In the laboratory, NbCr2 (298 K) shows a standard entropy of 20 cal/(mol K).
According to lab measurements, Al2Si4O10(OH)2 (pyrophyllite, 298 K) has a standard entropy of 57.2 cal/(mol K).
In the laboratory, Hf (alpha, 298 K) shows a standard entropy of 10.41 cal/(mol K).
In the laboratory, KOH (298 K) shows a standard entropy of 18.96 cal/(mol K).
In the laboratory, La2O3 (measured from 5 K, estimated entropy below, 298.15 K) shows a standard entropy of 30.43 cal/(mol K).
According to lab measurements, KIO3 (298 K) has a standard entropy of 36.2 cal/(mol K).
In the laboratory, Na2SO4 (Fddd, thenardite, 298.15 K) shows a standard entropy of 35.73 cal/(mol K).
In the laboratory, TlCl (298 K) shows a standard entropy of 25.59 cal/(mol K).